Measured properties

formula, source, nanoindentation hardness [GPa]
SiC (298 K), measured, 45.8
"Cu (film, 500 nm electroplated, unaged, annealed 200 C then 250 C)", measured, 1.39
"Si (N-doped Czochralski wafer, Hi-Lo-Hi annealed, 5 mN load)", measured, 10.8
Cu3SbSe4, measured, 0.63
Al2O3, measured, 19.6
"C (amorphous, film, amorphous carbon, sputtered at -150 V bias, 4.1 GPa residual stress)", measured, 32.5
"Ni0.903Mo0.097 (film, electrodeposited, 15 wt% Mo, about 6 nm grains)", measured, 8.6
"CrN (film, fcc, reactively sputtered film)", measured, 21